## LaFe12B6 (R-3m, SrNi12B6 type, 298 K)
Measured results
unit cell: a = 9.63 Å

## GeV4S8 (orthorhombic, 25 K)
Measured results
unit cell: a = 6.84 Å, b = 6.8 Å, c = 9.65 Å

## Ho2Ni3Al7 (hexagonal)
Measured results
unit cell: a = 17.8 Å, c = 3.97 Å

## Cu8SiS6 (cubic)
Measured results
unit cell: a = 9.76 Å

## PbSnS2 (SnS type)
Measured results
unit cell: a = 11.35 Å, b = 4.05 Å, c = 4.29 Å

## Ge3Sb4Te8 (Fm-3m, film, NaCl type, metastable)
Measured results
unit cell: a = 6 Å

## K2CdFe(NO2)6 (J2_1 or related type)
Measured results
unit cell: a = 10.17 Å

## InPO4(H2O)2 (β, monoclinic)
Measured results
unit cell: c = 8.88 Å

## CuFe3N (film, antiperovskite, polycrystalline 80 nm film on Si(001))
Measured results
unit cell: a = 3.77 Å

## SrGeO3 (triclinic)
Measured results
unit cell: a = 8.69 Å

## Na2CaFe2As2Mo6O28(H2O)15 (sodium betpakdalite)
Measured results
unit cell: a = 11.28 Å, b = 19.3 Å, c = 17.67 Å

## K2CaCo(NO2)6 (J2_1 or related type)
Measured results
unit cell: a = 10.19 Å

## BaCO3 (witherite)
Measured results
unit cell: b = 8.84 Å

## Ca10(PO4)6(OH)2 (hydroxyapatite, synthesised at 400 C, with portlandite and fluid)
Measured results
unit cell: a = 9.42 Å, c = 6.88 Å

## Ni2MnGa (Fm-3m, L2_1, 298 K)
Measured results
unit cell: a = 5.83 Å

## Co2CrAl (Fm-3m, polycrystal, L2_1, annealed 1100 K, 24 h)
Measured results
unit cell: a = 5.73 Å

## CaSiO3 (pseudowollastonite, 298 K)
Measured results
unit cell: a = 6.9 Å, b = 11.78 Å, c = 19.65 Å

## LaFeSi (P4/nmm, PbFCl type)
Measured results
unit cell: a = 4.06 Å, c = 7.18 Å

## Ba(Dy0.5Nb0.5)O3 (Fm-3m, (NH4)3FeF6 type ordered perovskite)
Measured results
unit cell: a = 8.44 Å

## ZrRh3 (Pm-3m, Cu3Au-type, zirconium-rich end of homogeneity range)
Measured results
unit cell: a = 3.93 Å

## VN (cubic)
Measured results
unit cell: a = 4.14 Å

## CeOF (Fm-3m, cubic fluorite)
Measured results
unit cell: a = 5.7 Å

## SrCrO4 (monazite type)
Measured results
unit cell: a = 7.07 Å, b = 7.38 Å, c = 6.74 Å

## Zr2Rh (I4/mcm, CuAl2 type, quenched from 1000 C)
Measured results
unit cell: a = 6.49 Å, c = 5.6 Å

## Sr2GaSbO6 (cubic)
Measured results
unit cell: a = 7.89 Å

## Na2B4O5(OH)4(H2O)3 (tincalconite)
Measured results
unit cell: a = 11.12 Å, c = 21.2 Å

## MnU3O10 (pseudo-hexagonal, alpha-UO3 type pseudo-cell, 1/4 formula unit)
Measured results
unit cell: a = 3.79 Å, c = 4.14 Å

## Pb2CoWO6
Measured results
unit cell: a = 5.67 Å, b = 5.69 Å, c = 7.96 Å

## Ni0.53Fe2.43O4 (Fd-3m, spinel)
Measured results
unit cell: a = 8.36 Å

## MgTiO3 (R3c, powder, LiNbO3-type, quenched from 21 GPa and 1600 °C, measured at ambient pressure)
Measured results
unit cell: a = 5.08 Å, c = 13.72 Å

## Ba4CuYW2O12 (Fm-3m, powder, perovskite-type)
Measured results
unit cell: a = 8.31 Å

## MgEr (Pm-3m, CsCl type)
Measured results
unit cell: a = 3.76 Å